Measured properties

S by measurement -> melting point 120 °C
Sr2Sb (incongruent) by measurement -> melting point 840 °C